Experimental results

LiNbO3 (unclamped, near-stoichiometric Li/Nb=0.99, in the basal plane) | lab-measured | static permittivity 87
KH2PO4 (tetragonal -42m, unclamped, in the basal plane) | lab-measured | static permittivity 42
ZrO2 (approximate value) | lab-measured | static permittivity 25
ZrO2 (film, spray pyrolysis film, about 98 nm, processed at 450 C, approximate value) | lab-measured | static permittivity 14
HfO2 (film, at 100 Hz, ALD film on GaAs, uncertainty 2) | lab-measured | static permittivity 15
Ca0.45Li0.125Nd0.225Dy0.1TiO3 (ceramic, at microwave (GHz) frequency) | lab-measured | static permittivity 121.3
Al2O3 (alumina substrate, RF/microwave) | lab-measured | static permittivity 9.7
BaTiO3 (film, at 1 kHz, evaporated film) | lab-measured | static permittivity 200
SrTiO3 (approximate value, 293 K) | lab-measured | static permittivity 250
Pb(Mg0.24Nb0.48Ti0.28)O3 (perovskite, 3m, eps33, constant stress, [111]-poled single-domain, along [111], 298 K) | lab-measured | static permittivity 593
Ta2O5 (capacitor dielectric) | lab-measured | static permittivity 27.6
Gd2(MoO4)3 (constant stress, along c) | lab-measured | static permittivity 10.2